Reported measurements

ZnWO4 (P2/c, wolframite) by measurement -> melting point 1250 °C
Sn (β (white)) by measurement -> melting point 232 °C
CdS (approximate) by measurement -> melting point 1480 °C
CaAl12O19 (hibonite) by measurement -> melting point 1860 °C
Nd14Ge2B8O37 (incongruent, approximate) by measurement -> melting point 1320 °C
CdNd2S4 (I-43d, Th3P4 type) by measurement -> melting point 1600 °C
RbCr(SO4)2(H2O)12 by measurement -> melting point 107 °C
H2O (ice) by measurement -> melting point 0 °C
LiAlSi4O10 (petalite) by measurement -> melting point 1350 °C
AuSn2 (incongruent) by measurement -> melting point 309 °C
Sb2S3 (stibnite) by measurement -> melting point 550 °C
CuCl2(H2O)2 (melts in its own water of crystallisation) by measurement -> melting point 110 °C
Sn2Sb2Se5 (incongruent) by measurement -> melting point 563 °C
H2S by measurement -> melting point -82 °C
Li2ZnGeSe4 (monoclinic) by measurement -> melting point 684 °C
Mn5Ge3 (congruent) by measurement -> melting point 932 °C
Mn2P (congruent) by measurement -> melting point 1330 °C
K2SO4 by measurement -> melting point 1060 °C
CrF2 by measurement -> melting point 894 °C
Fe2Cl6(H2O)4 (congruent) by measurement -> melting point 74 °C
W2C (congruent, maximum at 30 at% C) by measurement -> melting point 2800 °C
ZnF2 by measurement -> melting point 872 °C
NiAs (niccolite) by measurement -> melting point 968 °C
TiB (incongruent, peritectic) by measurement -> melting point 2180 °C
CaAl2Si2O8 (anorthite) by measurement -> melting point 1560 °C
Ag0.943Au0.057 by measurement -> melting point 970 °C
LiClO4(H2O)3 (congruent, trihydrate) by measurement -> melting point 95 °C
FeCl2 (approximate value) by measurement -> melting point 670 °C
Rh0.9Co0.1 by measurement -> melting point 1860 °C
Cr2Zr by measurement -> melting point 1680 °C
Sc2S3 (in absence of air) by measurement -> melting point 1780 °C
Tc by measurement -> melting point 2200 °C